Researchers measured Al (293 K) and found that its thermal conductivity is 244 W/(m K).
When Al2SiO5 (polycrystal, sillimanite, 298 K) is measured, the thermal conductivity is 9.09 W/(m K).